Nb2N (hexagonal) by measurement -> melting point 2430 °C
SmI2 (EuI2 type) by measurement -> melting point 520 °C
CaSiO3 (monoclinic) by measurement -> melting point 1540 °C
Nb3B4 by measurement -> melting point 2900 °C
Cs3NdCl6 (β) by measurement -> melting point 813 °C
LiBaF3 (perovskite, incongruent) by measurement -> melting point 852 °C
Sc2Si2O7 (Ce-doped, congruent) by measurement -> melting point 1860 °C
Ni3S2 (β, freezing temperature of melt) by measurement -> melting point 787 °C
TiSi2 by measurement -> melting point 1520 °C
As2O3 by measurement -> melting point 312.3 °C
BaTiO3 by measurement -> melting point 1600 °C
NiBr2 (R-3m, CdCl2 type) by measurement -> melting point 963 °C
RbCdBr3 by measurement -> melting point 336 °C
K2SeO4 by measurement -> melting point 1020 °C
Na2SO4(H2O)10 by measurement -> melting point 32.5 °C
RbMnCl3 by measurement -> melting point 571 °C
S (monoclinic) by measurement -> melting point 119.6 °C
Cu (electrolytic (ETP), approximate) by measurement -> melting point 1080 °C
Os (approximate) by measurement -> melting point 3045 °C
Cu2Sb (incongruent) by measurement -> melting point 585 °C
N2O3 (solid) by measurement -> melting point -100.7 °C
Li4SiO4 (congruent) by measurement -> melting point 1255 °C
Fe0.6Sb0.4 (P63/mmc, NiAs type, congruent, liquidus maximum, composition approximate) by measurement -> melting point 1014 °C
K2Mo4O13 by measurement -> melting point 559 °C